Measured properties

[experimental] GaP (deep acceptor, thermal ionization energy, for Fe): defect level above the valence band = 0.7 eV
[experimental] GaP (donor, for Ti): defect level above the valence band = 1 eV